Task: give the experimental result for Zn (rolled).
Answer: transverse speed of sound 2440 m/s

Task: give the experimental result for Ni (unmagnetized, soft, 293 K).
Answer: transverse speed of sound 2930 m/s

Q: What transverse speed of sound has been measured for AlN (P63mc, film, wurtzite)?
A: 6000 m/s.

Q: What transverse speed of sound has been measured for TeO2 (paratellurite, polarised along [1-10], along [110])?
A: 616 m/s.

Q: What transverse speed of sound has been measured for Zn4Si2O7(OH)2(H2O) (hemimorphite, single observed shear mode, near a-b plane; along = direction cosines, along [-0.22,-0.975,0.024], 298 K)?
A: 2660 m/s.

Q: What transverse speed of sound has been measured for Mg (polycrystal, as-extruded, textured, shear polarised along extrusion direction, 298 K)?
A: 3130 m/s.

Task: give the experimental result for SiO2 (quartz, AC cut, along AC-cut normal).
Answer: transverse speed of sound 3300 m/s

Task: give the experimental result for Cr2GeC (211 MAX phase).
Answer: transverse speed of sound 3420 m/s